[experimental] Si (Fd-3m, diamond): melting point = 1683 K
[experimental] Ar (fcc): melting point = 83.6 K
[experimental] WC (incongruent): melting point = 3130 K
[experimental] P (α white): melting point = 317.3 K
[experimental] KNO3: melting point = 607.3 K
[experimental] LiCl: melting point = 883 K
[experimental] BiI3: melting point = 682 K
[experimental] Sr2P2O7 (congruent): melting point = 1648 K
[experimental] Al (fcc): melting point = 932.7 K
[experimental] Cs (Im-3m, bcc): melting point = 301.67 K
[experimental] SrSiO3: melting point = 1851 K
[experimental] Au (film, electrodeposited): melting point = 1336 K